Values from experiment

Nb (polycrystal, 293 K) by measurement -> longitudinal speed of sound 4.9 km/s
Al (macroscopically isotropic) by measurement -> longitudinal speed of sound 6.6 km/s